Values from experiment

## Ge (near the melting point, atomic hydrogen, for H)
Lab-measured results
solid solubility: 4e+14 per cm³

## Si (for Sb, 1373 K)
Lab-measured results
solid solubility: 4.5e+19 per cm³